Values from experiment

MgF2 (listed for 500 C comparison) by measurement -> thermal conductivity 5 W/(m K)
Al (99.5% purity, 293 K) by measurement -> thermal conductivity 226 W/(m K)
Ag2Te (β, total, analysed composition Ag1.98Te0.91, 298 K) by measurement -> thermal conductivity 1.1 W/(m K)
VN0.75 (300 K) by measurement -> thermal conductivity 14 W/(m K)
Ge (Fd-3m, diamond cubic, 300 K) by measurement -> thermal conductivity 60 W/(m K)
Ti (hcp) by measurement -> thermal conductivity 22 W/(m K)
CuCl (F-43m, sphalerite, 300 K) by measurement -> thermal conductivity 0.8 W/(m K)
Cu (973 K) by measurement -> thermal conductivity 347 W/(m K)